When CdTe (Cd pressure of congruent sublimation, for In, 873 to 1173 K) is measured, the diffusion prefactor D0 is 0.000329 cm²/s.